Laboratory data

Experiments find that NdCo4B (1b site, for Nd, 4.2 K) has a hyperfine field of 360.6 T. Experiments find that YCo4B (6i site, 0.5 wt% 57Fe probe, for Fe, 293 K) has a hyperfine field of 13.5 T. Experiment gives Fe (α, approximate value, field negative in sign, for Fe) a hyperfine field of 33 T. Experiments find that Ni (fcc, dilute 111Cd impurity on undisturbed substitutional site, for Cd) has a hyperfine field of 7.1 T. Experiment gives Fe3O4 (Fd-3m, magnetite, larger-field sextet of two, for Fe, 297 K) a hyperfine field of 49 T. Experiments find that Zn0.15Fe2.85O4 (powder, spinel, tetrahedral A site, fine co-precipitated powder, for Fe, 298 K) has a hyperfine field of 48 T. Experiments find that Fe2O3 (R-3c, hematite, weakly ferromagnetic state, highly crystalline, for Fe, 298 K) has a hyperfine field of 51.7 T. Experiment gives KFeF4 (low-temperature saturation value, for Fe) a hyperfine field of 53.4 T. Experiments find that FeF3(H2O)0.33 (Cmcm, hexagonal tungsten bronze, saturation value, for Fe) has a hyperfine field of 56.5 T. Experiment gives Cu0.5Co0.5Fe2O4 (powder, spinel, A (tetrahedral) site, for Fe, 298 K) a hyperfine field of 48.67 T. Experiments find that FeF3 (for Fe, 4.2 K) has a hyperfine field of 62 T. Experiments find that Gd3Fe5O12 (Ia-3d, garnet, octahedral a1 site, for Fe, 286 K) has a hyperfine field of 49.2 T. Experiment gives Ni0.25Zn0.75Fe2O4 (spinel, A-site, approximate, for Fe, 4.2 K) a hyperfine field of 51.5 T. Experiments find that Fe3O4 (magnetite, below Verwey transition, B-site Fe2+ (I), no applied field, for Fe, 4.2 K) has a hyperfine field of 48.2 T. Experiment gives FeS (P-62c, troilite, natural, in Colby L6 chondrite, for Fe) a hyperfine field of 30.9 T. Experiment gives Tb2Co7B3 (Co 6i1 site, first of two signals, for Co, 4.2 K) a hyperfine field of 7.76 T. Experiments find that Fe (α, dilute implanted 111Cd probe on substitutional Fe site, in 0.5 T polarizing field, for Cd, 298 K) has a hyperfine field of 38.4 T. Experiments find that FeOOH (feroxyhyte, for Fe, 4.2 K) has a hyperfine field of 52.9 T. Experiment gives CoGa1.7Fe0.3O4 (Fd-3m, spinel, A site, mean, zero applied field, low temperature, for Fe) a hyperfine field of 46.8 T. Experiment gives BaFeO2.95 (6H, site I, lower-valence Fe, for Fe, 4 K) a hyperfine field of 50.1 T. Experiments find that Eu (for Eu, 4.2 K) has a hyperfine field of 25.7 T. Experiment gives Fe2O3 (hematite, hematite in coal coke, NaOH-treated, for Fe, 298 K) a hyperfine field of 51.349 T. Experiment gives Eu3Fe5O12 (garnet, first of two Eu3+ sites, for Eu) a hyperfine field of 63 T. Experiment gives Fe2.67O4 (powder, maghemite, octahedral B site, for Fe, 20 K) a hyperfine field of 52.7 T. Experiments find that CuFeO2 (third of four ferric sublattices, broadened lines, for Fe, 12 K) has a hyperfine field of 42.3 T. Experiments find that FeO(OH) (Pnma, goethite, approximate value, for Fe, 4.2 K) has a hyperfine field of 50 T. Experiment gives Gd1.14Fe4B4 (no applied field, for Gd, 4.2 K) a hyperfine field of 23.4 T. Experiments find that Fe2.5Mn0.5Si (powder, A and C sites, minority component, Fe with 4 Mn and 4 Si neighbours, for Fe, 4.2 K) has a hyperfine field of 6 T. Experiments find that Fe2O3 (powder, ε, orthorhombic, Fe4 site, for Fe, 298 K) has a hyperfine field of 26.4 T. Experiment gives CoFe2O4 (Fd-3m, spinel, B site with 2 Co nearest A neighbours, quenched sample, for Fe, 298 K) a hyperfine field of 47.5 T. Experiments find that Nd(Co0.56Fe0.44)9Si2 (I41/amd, BaCd11 type, average over Fe sites, for Fe) has a hyperfine field of 23.1 T. Experiment gives SrFe10O19 (P63/mmc, powder, magnetoplumbite, 2a site, nominal Fe-deficient composition, for Fe, 298 K) a hyperfine field of 50.1 T.